- ZnSe (CVD): linear thermal expansion coefficient (lab-measured) 7.57 10⁻⁶/K
- BaYCo2O6 (oxygen-deficient (O6-δ), average including chemical expansion, 303 to 1173 K): linear thermal expansion coefficient (lab-measured) 16.3 10⁻⁶/K
- Al2O3 (R-3c, ceramic, corundum, sintered, 273.15 to 873.15 K): linear thermal expansion coefficient (lab-measured) 7.42 10⁻⁶/K
- MgO (Fm-3m, NaCl type): linear thermal expansion coefficient (lab-measured) 13.6 10⁻⁶/K
- TiB2 (290 to 673 K): linear thermal expansion coefficient (lab-measured) 5.5 10⁻⁶/K
- TlCl (293 to 333 K): linear thermal expansion coefficient (lab-measured) 53 10⁻⁶/K
- Th0.4799Sm0.5201O1.73995 (mean, solid solution, 298 to 2000 K): linear thermal expansion coefficient (lab-measured) 11.45 10⁻⁶/K
- CeO2 (Fm-3m, fluorite, 298 to 1173 K): linear thermal expansion coefficient (lab-measured) 11.58 10⁻⁶/K
- Pu (β, 388 to 473 K): linear thermal expansion coefficient (lab-measured) 38 10⁻⁶/K
- KCl: linear thermal expansion coefficient (lab-measured) 34 10⁻⁶/K
- Dy (polycrystal, α, 298 K): linear thermal expansion coefficient (lab-measured) 9.9 10⁻⁶/K
- Th (alpha, fcc, 473 to 948 K): linear thermal expansion coefficient (lab-measured) 12.3 10⁻⁶/K
- Hg (rhombohedral, along c, 85 to 194 K): linear thermal expansion coefficient (lab-measured) 47 10⁻⁶/K
- Ti (approximate value, near room temperature): linear thermal expansion coefficient (lab-measured) 9.36 10⁻⁶/K
- SrCl2 (smoothed values, cast specimen, 700 K): linear thermal expansion coefficient (lab-measured) 33.5 10⁻⁶/K
- YbB6 (cubic): linear thermal expansion coefficient (lab-measured) 5.76 10⁻⁶/K
- SiO2 (quartz, in the basal plane, 273 to 391 K): linear thermal expansion coefficient (lab-measured) 14.2 10⁻⁶/K
- W (metal wire): linear thermal expansion coefficient (lab-measured) 4.5 10⁻⁶/K
- TiNi (near-equiatomic shape-memory alloy): linear thermal expansion coefficient (lab-measured) 10 10⁻⁶/K
- W (2897 K): linear thermal expansion coefficient (lab-measured) 8.78 10⁻⁶/K
- Y2O3 (ceramic): linear thermal expansion coefficient (lab-measured) 7.9 10⁻⁶/K
- UAl3 (273 to 573 K): linear thermal expansion coefficient (lab-measured) 16.809 10⁻⁶/K
- TiO2 (along a): linear thermal expansion coefficient (lab-measured) 7.1 10⁻⁶/K
- Cr0.964Si0.036 (98Cr-2Si by weight, well-annealed, provisional values, 700 K): linear thermal expansion coefficient (lab-measured) 11 10⁻⁶/K
- ZrW2O8 (ceramic, cubic, 298 to 423 K): linear thermal expansion coefficient (lab-measured) -11.58 10⁻⁶/K
- Zn (313 K): linear thermal expansion coefficient (lab-measured) 29.18 10⁻⁶/K
- MgF2 (in the basal plane, 400 K): linear thermal expansion coefficient (lab-measured) 10.17 10⁻⁶/K
- Al2O3 (α, along a, 273 to 1723 K): linear thermal expansion coefficient (lab-measured) 8.3 10⁻⁶/K
- Ga (averaged over directions, 100 K): linear thermal expansion coefficient (lab-measured) 15.7 10⁻⁶/K
- SrF2 (Fm-3m, powder, fluorite, 573 K): linear thermal expansion coefficient (lab-measured) 19.29 10⁻⁶/K
- Te (hexagonal, helical chains, along a, 295 K): linear thermal expansion coefficient (lab-measured) 29.1 10⁻⁶/K
- TiC0.89 (298 to 1273 K): linear thermal expansion coefficient (lab-measured) 8.04 10⁻⁶/K